MoNi (δ, tetragonal) | measured | unit cell a = 9.107 Å, c = 8.852 Å